Reported measurements

- Al2O3 (ceramic, 99% alumina): thermal conductivity (measured) 25.1 W/(m K)
- CdSnAs2: thermal conductivity (measured) 7 W/(m K)
- ZnSb (undoped, 298 K): thermal conductivity (measured) 1 W/(m K)
- AlAs (zincblende, 298 K): thermal conductivity (measured) 91 W/(m K)